- SiC (P63mc, 4H, p-type, with Ti, 573 K): Schottky barrier for holes (experimental) 1.97 eV
- GaAs (interface Fermi level above valence band maximum, with Au): Schottky barrier for holes (experimental) 0.52 eV
- GaAs ((100) face, p-type, with Al): Schottky barrier for holes (experimental) 0.61 eV